Laboratory data

Measurements on TiC (cubic, theoretical (fully dense)) yield a density of 4.9 g/cm³.
By experiment, one obtains for TiOSO4 a density of 3 g/cm³.
By experiment, one obtains for Cr4B a density of 6.3 g/cm³.
Measurements on Gd3Al5O12 (Ia-3d, garnet, theoretical density from lattice constant) yield a density of 6 g/cm³.
Measurements on SiO2 (amorphous, film, thermally grown) yield a density of 2.2 g/cm³.
Measurements on Fe (Fe I) yield a density of 7.8 g/cm³.
By experiment, one obtains for Y2O3 (theoretical density of full-dense solid) a density of 5 g/cm³.
By experiment, one obtains for Ni0.945W0.055 (polycrystal, 293 K) a density of 9.6 g/cm³.
Measurements on ZrSiO4 (I41/amd, zircon, natural gem) yield a density of 4.7 g/cm³.
By experiment, one obtains for Ti2InN (211 MAX phase, theoretical density from lattice parameters) a density of 6.5 g/cm³.
By experiment, one obtains for Ge2Sb2Te5 (approximate) a density of 6.2 g/cm³.
By experiment, one obtains for KMnO4 (orthorhombic) a density of 2.7 g/cm³.